Another example is K2SnAs2S6, with a gap of about 1.89 eV.

What is the gap of Co4La3Sn13? It has none, as it is a metal.